Values from experiment

LiAl11O17 (P63/mmc, β-alumina, for Li, 453 to 1073 K) was studied experimentally, and its activation energy of ionic conduction equals 8.55 kcal/mol. As measured, KH2PO4 (high-temperature regime, for H, along c) is found to have an activation energy of ionic conduction of 18 kcal/mol. As measured, AgAl11O17 (β-alumina, Ag-exchanged β-alumina, ideal formula given, for Ag, 296 to 1073 K) is found to have an activation energy of ionic conduction of 3.98 kcal/mol. KH2AsO4 (for H, along a) was studied experimentally, and its activation energy of ionic conduction equals 13.6 kcal/mol. NH4Cl (solid, extrinsic, Sr-doped, for H) was studied experimentally, and its activation energy of ionic conduction equals 2.8 kcal/mol. As measured, Zr(NaPO4)2(H2O)3 (α, for Na) is found to have an activation energy of ionic conduction of 4.6 kcal/mol.